Values from experiment

TiO2 (I41/amd, anatase, rounded value) by measurement -> refractive index 2.5
ZrO2 (film, at 550 nm, indicative, varies with preparation) by measurement -> refractive index 2.057
Na4Mg9Al4Cl12(OH)22 (at 589 nm, koenenite, along c) by measurement -> refractive index 1.55
Si (film, at 600 nm, polysilicon) by measurement -> refractive index 4.1
AlN (at 589 nm, hexagonal, along c) by measurement -> refractive index 2.18
KNdP4O12 (P21, monoclinic) by measurement -> refractive index 1.6
BaNa2Al4Si4O16 (at 589 nm, banalsite, natural mineral, near-ideal composition, least principal value) by measurement -> refractive index 1.5695
Si2O3 (film, at 550 nm) by measurement -> refractive index 1.57
Mn2SiO4 (Pnma, at 589 nm, tephroite, least principal value) by measurement -> refractive index 1.785
Li2BeF4 (rhombohedral) by measurement -> refractive index 1.3
CaMg(B3O4(OH)3)2(H2O)3 (P2/c, at 589 nm, hydroboracite, middle principal value) by measurement -> refractive index 1.534
As40S45Se15 (amorphous, film, at 632.8 nm, before light exposure) by measurement -> refractive index 2.567